Measured properties

composition, source, bulk modulus [GPa]
"Ni2SiO4 (olivine, adiabatic, 298 K)", measured, 165
"PbMoO4 (I41/a, from elastic constants)", measured, 71